Values from experiment

Researchers measured Fe (α, bcc) and found that its Poisson's ratio is 0.29.